Measured properties

Measurements on PrAlO3 (powder, Curie-Weiss fit below 325 K) yield a Curie-Weiss temperature of -53 K.
By experiment, one obtains for EuTiO3 (perovskite) a Curie-Weiss temperature of 3.8 K.
By experiment, one obtains for UMn2 (Fd-3m, MgCu2 type (C15), from linear 1/chi above 260 K) a Curie-Weiss temperature of -1977 K.
Measurements on CuClCa2NaNb4O13 (I4/mmm) yield a Curie-Weiss temperature of 22.4 K.
By experiment, one obtains for (Rh0.4Pd0.6)0.99Fe0.01 (Fm-3m, fcc, modified Curie-Weiss fit, moment scaled with matrix susceptibility) a Curie-Weiss temperature of 1 K.
By experiment, one obtains for Er (polycrystalline or average) a Curie-Weiss temperature of 42.2 K.
Measurements on Al2Mn2O7 (monoclinic) yield a Curie-Weiss temperature of 37 K.
Measurements on Dy (α, polycrystal or average) yield a Curie-Weiss temperature of 153 K.
By experiment, one obtains for GdNi2B2C (along a) a Curie-Weiss temperature of 1.3 K.
By experiment, one obtains for Ag0.785Mn0.215 (approximate high-temperature Curie-Weiss fit, 743 to 943 K) a Curie-Weiss temperature of -52 K.
By experiment, one obtains for Cs2FeF5 (powder, Curie-Weiss fit above 200 K) a Curie-Weiss temperature of -135 K.
By experiment, one obtains for DyBa2Cu3O7 (oxygen content 6+delta) a Curie-Weiss temperature of -16 K.
Measurements on FeSO4 yield a Curie-Weiss temperature of -31 K.
Measurements on Pr2(SO4)3 (fit 65-370 K) yield a Curie-Weiss temperature of -44 K.
By experiment, one obtains for Pr0.73Fe4Sb12 (Im-3, filled skutterudite) a Curie-Weiss temperature of 0.5 K.
By experiment, one obtains for Pb0.99Mn0.01Te (Curie-Weiss fit with diamagnetic host term) a Curie-Weiss temperature of -0.8 K.